| formula | core-level binding energy [eV], experimental |
|---|---|
| ThO2 (5d5/2, for Th) | 85.6 |
| Y (3s, for Y) | 395 |
| S (S 2p, for S) | 163.7 |
| KI (4d3/2, for I) | 51.8 |
| NiS (S 2p, for S) | 162 |
| WO3 (powder, monoclinic, 1s, lattice oxygen, for O) | 530.7 |
| KReO4 (4f7/2, for Re) | 47.9 |
| NiO (film, Ni 3p, n-type, sputtered with 7.4% O2, for Ni) | 67.5 |
| Cu (3s, for Cu) | 122.4 |
| Rb7Cs11O3 (Rb 3d5/2, for Rb) | 111.9 |
| Zn (3p3/2, for Zn) | 88.7 |
| Cu2S (chalcocite, Cu 2p, Cu(I), for Cu) | 932.7 |
| As2S3 (3d, for As) | 43.7 |
| Ag2O (film, Ag 3d5/2, for Ag) | 367.2 |
| Ir (4f7/2, for Ir) | 60.9 |
| Ba (5p3/2, for Ba) | 14.6 |
| MoO3 (3d5/2, for Mo) | 232.5 |
| Cr (2s, for Cr) | 696 |
| KCl (2s, for K) | 378.7 |
| NiO (Fm-3m, rock salt, 2p3/2, for Ni) | 854.6 |
| LiCl (2s1/2, relative to conduction band bottom, for Cl) | 272.7 |
| Te (4d3/2, for Te) | 41.8 |
| Nd (3d5/2, for Nd) | 980.4 |
| Ta (5s, for Ta) | 71 |